Measured properties

compound	optical gap (experimental) [eV]
CdS (film, direct, chemical bath deposited at 60 C, UV-vis Tauc plot)	2.4
C (Fd-3m, diamond, absorption edge, N- or B-containing HPHT crystals, photoacoustic spectroscopy, 298 K)	5.5
SnO2 (film, tetragonal, direct allowed, 0.5 wt% Al-doped, nanocrystalline, 5.3 nm crystallites, optical absorption, 298 K)	4.0
ZnO (P63mc, film, wurtzite, direct, on quartz substrate, transmission, 298 K)	3.2